- Y2O3 (ceramic, hot pressed, 96.2% dense, 1000 g load, 298 K): Vickers hardness (experimental) 640.1 kgf/mm²
- Fe38Ni39P14B6Al3 (amorphous): Vickers hardness (experimental) 750 kgf/mm²
- LiNbO3 ((001) face, load-corrected true hardness, sample B1): Vickers hardness (experimental) 620 kgf/mm²
- NbMoTa (Im-3m, polycrystal, bcc, as-deposited by laser cladding, contains gas pores): Vickers hardness (experimental) 459.2 kgf/mm²
- Co (polycrystal, 5 um grain size): Vickers hardness (experimental) 232 kgf/mm²
- Ag0.908Mn0.092: Vickers hardness (experimental) 39 kgf/mm²
- Pt0.8485Ga0.1515 (polycrystal, solution treated): Vickers hardness (experimental) 225 kgf/mm²
- Au (polycrystal, pure, annealed, approximate): Vickers hardness (experimental) 25 kgf/mm²
- Ni (polycrystal, annealed, industrial purity): Vickers hardness (experimental) 125 kgf/mm²
- Si: Vickers hardness (experimental) 1100 kgf/mm²
- Ag (fcc): Vickers hardness (experimental) 26 kgf/mm²
- Co (film, electrodeposited coating, typical value): Vickers hardness (experimental) 280 kgf/mm²
- Ba8Pt3.2Si42.8 (Pm-3n, clathrate-I): Vickers hardness (experimental) 756 kgf/mm²
- Cu (polycrystal, annealed bulk): Vickers hardness (experimental) 40 kgf/mm²
- Co60W30B10 (amorphous, metallic glass): Vickers hardness (experimental) 1600 kgf/mm²
- Si3N4 (HV0.2, 0.2 kgf load): Vickers hardness (experimental) 1400 kgf/mm²